Values from experiment

Measurements on Ir (298 K) yield a heat capacity of 26 J/(mol K). By experiment, one obtains for KNO3 (298 K) a heat capacity of 96 J/(mol K). By experiment, one obtains for Sc (hexagonal, 298 K) a heat capacity of 25 J/(mol K). Measurements on C (Fd-3m, diamond) yield a heat capacity of 6.2 J/(mol K). By experiment, one obtains for In (mean over 0-100 C, 273 to 373 K) a heat capacity of 28 J/(mol K). Measurements on Sc (from tabulated Cp(T) polynomial fit, 298 K) yield a heat capacity of 26 J/(mol K). Measurements on Fe (273 K) yield a heat capacity of 25 J/(mol K). Measurements on K2B4O7 (298.15 K) yield a heat capacity of 170 J/(mol K). By experiment, one obtains for Na (298 K) a heat capacity of 28 J/(mol K). Measurements on Sr3U11O36 (powder, 298.15 K) yield a heat capacity of 1060 J/(mol K). By experiment, one obtains for Th (300 K) a heat capacity of 27 J/(mol K). Measurements on Pt (mean over temperature range, 273 to 373 K) yield a heat capacity of 26 J/(mol K).